Y2Ti2O5S2 is a semiconductor. Its band gap is about 1.9 eV.

Ge10Rh4Y5 is a metallic conductor, and has no band gap.